According to lab measurements, NaNH4SO4(H2O)2 (P212121, lecontite, phase I, Na-O(6'), for Na-O, 298 K) has a bond length of 2.419 Å.
In the laboratory, Ce (P63/mmc, hcp, for Ce-Ce) shows a bond length of 3.63 Å.
In the laboratory, KCrF3 (powder, distorted perovskite, two short bonds of compressed CrF6 octahedron; four others longer, for Cr-F) shows a bond length of 2 Å.
According to lab measurements, RbC24 (for C-C) has a bond length of 1.425 Å.
According to lab measurements, BiOCl (P4/nmm, PbFCl type, for Bi-O) has a bond length of 2.314 Å.
In the laboratory, SbCl5(SeOCl2) (two of four inequivalent bonds, for Se-Cl) shows a bond length of 2.13 Å.
In the laboratory, Ba2YCu3O7 (Pmmm, orthorhombic, Y-O(3), for Y-O, 298 K) shows a bond length of 2.386 Å.
According to lab measurements, Mg2Al4Si5O18 (cordierite, mean of four bonds, tetrahedral Al site T11, for Al-O) has a bond length of 1.758 Å.
According to lab measurements, Th (α, fcc, for Th-Th) has a bond length of 3.59 Å.
According to lab measurements, BaTi0.94Zr0.06O3 (for Ba-O) has a bond length of 2.843 Å.
In the laboratory, Cd3(PO4)2 (P21/c, β', approximate mean, five-coordinated Cd, for Cd-O) shows a bond length of 2.25 Å.
In the laboratory, Pu2O3 (P-3m1, La2O3 type, for Pu-O) shows a bond length of 2.36 Å.
In the laboratory, VOMoO4 (NbOPO4 type, single short bond in distorted MO6 octahedron, for V-O) shows a bond length of 1.68 Å.
In the laboratory, Na2TiGeO5 (P4/nmm, shortest, apical oxygen, for Ti-O) shows a bond length of 1.72 Å.
In the laboratory, ErGa4Ti2 (I4/mmm, powder, YbMo2Al4 type, for Ti-Ga) shows a bond length of 2.78 Å.
According to lab measurements, AgF (for Ag-F) has a bond length of 2.47 Å.